TmRh1.3Sn4.0 (tetragonal phase II) by measurement -> unit cell a = 13.71 Å